Values from experiment

According to lab measurements, RbCl (Fm-3m, (100) face, rock-salt, bulk value) has a microindentation hardness of 10 kgf/mm².

In the laboratory, CrB2 (50 g load) shows a microindentation hardness of 2100 kgf/mm².

In the laboratory, VN0.74 (Fm-3m, B1, 50 g load) shows a microindentation hardness of 1520 kgf/mm².

In the laboratory, Al2O3 shows a microindentation hardness of 1800 kgf/mm².

According to lab measurements, Ta3B4 (Immm, D7b, orthorhombic, 50 g load) has a microindentation hardness of 3350 kgf/mm².

According to lab measurements, MoB2 has a microindentation hardness of 1280 kgf/mm².

In the laboratory, CdTe shows a microindentation hardness of 56 kgf/mm².

According to lab measurements, ScSi (load 50-100 g) has a microindentation hardness of 1000 kgf/mm².